Measured properties

By experiment, one obtains for CsAl(SO4)2(H2O)12 a melting point of 122 °C.